Laboratory data

NaAl11O17 (at 589 nm, β-Al2O3, hexagonal, in the basal plane) | experimental | refractive index 1.67
Al2SiO4F2 (at 589 nm, topaz, white and blue natural topaz, greatest principal value) | experimental | refractive index 1.62
FeO(OH) (at 589 nm, goethite, greatest principal value) | experimental | refractive index 2.409
Al2SiO5 (at 589 nm, andalusite, single listed value) | experimental | refractive index 1.64
MgO (at 2000 nm) | experimental | refractive index 1.7085
MgSeO4(H2O)6 (C2/c, at 589 nm, least principal value) | experimental | refractive index 1.468
KAlSi3O8 (at 589 nm, microcline, single value) | experimental | refractive index 1.53
BN (at 712.5 nm, cubic, 300 K) | experimental | refractive index 2.097
Fe3Al2Si2O10(H2O)3 (at 589 nm, daphnite, single index listed) | experimental | refractive index 1.649
SrAl4O7 (at 589 nm, middle principal value) | experimental | refractive index 1.623
ZnTe (at 632 nm) | experimental | refractive index 2.98
C (Fd-3m, at 547 nm, diamond, synthetic, octahedral crystals, mean value) | experimental | refractive index 2.4259
Ca0.85Na0.15Al1.85Si2.15O8 (at 589 nm, bytownite, triclinic, middle principal value) | experimental | refractive index 1.574
Ag (film, at 1611 nm) | experimental | refractive index 0.15
LiNbO3 (at 633 nm, along c, 298 K) | experimental | refractive index 2.208
NaAlSi2O6 (at 589 nm, jadeite, relatively pure natural mineral, approximate, middle principal value) | experimental | refractive index 1.656